## Fe1.3Sn (hP4)
Lab-measured results
unit cell: a = 4.23 Å

## UNi5 (PdBe5 type)
Lab-measured results
unit cell: a = 6.783 Å

## PdTe (P63/mmc, NiAs type)
Lab-measured results
unit cell: c = 5.663 Å

## BaMg(CO3)2 (norsethite)
Lab-measured results
unit cell: a = 5.022 Å

## DyBa2Cu3O7 (nominal O7)
Lab-measured results
unit cell: a = 3.828 Å

## Ag1.1Hg0.9 (P63/mmc, schachnerite)
Lab-measured results
unit cell: a = 2.97 Å, c = 4.84 Å

## Be3P2
Lab-measured results
unit cell: a = 10.1 Å

## Ga13Na7 (orthorhombic, oP240, prepared with excess Na)
Lab-measured results
unit cell: a = 15.625 Å, b = 14.979 Å, c = 21.678 Å

## GdCo2Cu3
Lab-measured results
unit cell: a = 5.01 Å, c = 4.04 Å

## LiNi0.5Co0.2Mn0.3O2 (powder, layered, hexagonal, 0.6% Ni in Li layer)
Lab-measured results
unit cell: a = 2.871 Å, c = 14.243 Å

## KCoO2 (P4/nmm, powder, tetragonal)
Lab-measured results
unit cell: a = 3.81 Å, c = 7.91 Å

## Cu2Cl(OH)3 (atacamite)
Lab-measured results
unit cell: a = 6.01 Å, b = 9.13 Å, c = 6.84 Å